Experimental results

By experiment, one obtains for MoSi2 (ceramic, porosity 0 to 5%, 294 K) a Young's modulus of 345 GPa.
Measurements on W (polycrystal, random grain orientation) yield a Young's modulus of 393 GPa.
Measurements on CoCrFeMnNi (polycrystal, fcc, diffraction modulus of oriented grains in polycrystal, along [100]) yield a Young's modulus of 112.2 GPa.
Measurements on Y yield a Young's modulus of 66.29 GPa.
Measurements on Mo (1273 K) yield a Young's modulus of 269 GPa.
Measurements on AlN (P63mc, ceramic, wurtzite, 298 K) yield a Young's modulus of 314 GPa.
By experiment, one obtains for SiC (ceramic, hot-pressed, 298 K) a Young's modulus of 440 GPa.
Measurements on Pb yield a Young's modulus of 15.2 GPa.
Measurements on Zn (polycrystal, wrought, commercial purity) yield a Young's modulus of 105 GPa.
By experiment, one obtains for ZrO2 (ceramic, sintered) a Young's modulus of 210 GPa.
Measurements on Zn (hexagonal) yield a Young's modulus of 104.5 GPa.
By experiment, one obtains for CaMoO4 a Young's modulus of 103 GPa.
By experiment, one obtains for Cu3AsS4 (298 K) a Young's modulus of 132 GPa.
Measurements on Pt (polycrystal, cast, 291 K) yield a Young's modulus of 167.5 GPa.
Measurements on Cu50Zr50 (amorphous, metallic glass) yield a Young's modulus of 84 GPa.
By experiment, one obtains for SiC (β) a Young's modulus of 420 GPa.
By experiment, one obtains for Fe80P13C7 (amorphous, metallic glass) a Young's modulus of 121.52 GPa.
By experiment, one obtains for Fe (Im-3m, bcc) a Young's modulus of 205.94 GPa.
Measurements on SiO2 (amorphous, vitreous silica, under 100 ppm water, 1273 K) yield a Young's modulus of 81.1 GPa.
Measurements on Ni3Sn4 yield a Young's modulus of 124.6 GPa.
Measurements on Nb (Im-3m, bcc) yield a Young's modulus of 103.4 GPa.
Measurements on Al0.1CoCrFeNi yield a Young's modulus of 203 GPa.
Measurements on Ta (annealed) yield a Young's modulus of 183 GPa.
Measurements on B yield a Young's modulus of 414 GPa.
By experiment, one obtains for Ag (commercially pure, 298 K) a Young's modulus of 74 GPa.
By experiment, one obtains for NaAl11O17 (β-Al2O3) a Young's modulus of 210 GPa.
By experiment, one obtains for Rh (film, electrodeposited, sulfate bath) a Young's modulus of 317 GPa.
By experiment, one obtains for Be (P63/mmc, polycrystal, hcp, hot extruded from powder, textured, tested along extrusion direction, 298 K) a Young's modulus of 285 GPa.
Measurements on WC (ceramic, hot-pressed armor-grade) yield a Young's modulus of 697 GPa.
By experiment, one obtains for W (293 K) a Young's modulus of 398 GPa.
By experiment, one obtains for Ta (1273 K) a Young's modulus of 155 GPa.
By experiment, one obtains for Ti55C45 (polycrystal, hot-pressed, 822 nm grain size) a Young's modulus of 452 GPa.